{"formula": "Mg7Si8O22F2 (at 589 nm, cummingtonite, monoclinic, greatest principal value)", "source": "measured", "refractive index": 1.598}
{"formula": "K2Hg(SCN)4 (at 589 nm, least principal value)", "source": "measured", "refractive index": 1.645}